compound	monoclinic angle β (lab-measured) [°]
BaSe2 (ThC2 type)	118.48
Ca5H2(AsO4)4(H2O)5 (vladimirite)	97.3
LiAlSi2O6 (spodumene)	110.46
CuEr3.33Pb1.5S7 (monoclinic)	104.88
Na4AuCoO5 (monoclinic cell setting)	117.39
Eu2GeS4 (monoclinic)	108.2
Ca3Ga2N4 (α, monoclinic)	91.194
SrZn(SeO3)2 (monoclinic)	95.273